Experimental results

Measurements on PrFe2 yield a Curie temperature of 543 K.